formula & method & elastic constant C12 [GPa] \\
\hline
AlSb (cubic) & experiment & 43 \\